Measured properties

formula & method & refractive index \\
\hline
Zn3(PO4)2(H2O)4 (Pnma, at 589 nm, hopeite, Rhodesia, 2V 37 deg, greatest principal value) & experiment & 1.599 \\
KLiSO4 (P63, at 546.1 nm, II, in the basal plane) & experiment & 1.4738 \\
GaAs (at photon energy equal to the band gap) & experiment & 3.66 \\
CdCO3 (R-3c, at 589 nm, otavite, calcite type, along c) & experiment & 1.612 \\
KNbO3 (Amm2, at 532 nm, orthorhombic, least principal value, 298 K) & experiment & 2.2022 \\
NaAlSi2O6(H2O) (at 589 nm, analcime) & experiment & 1.4881 \\
Si (film, at 550 nm, indicative, varies with preparation) & experiment & 4.4 \\
Al2SiO5 (at 589 nm, kyanite, greatest principal value) & experiment & 1.728 \\